Reported measurements

Ge ((111) face) was studied experimentally, and its Vickers hardness equals 9.2 GPa.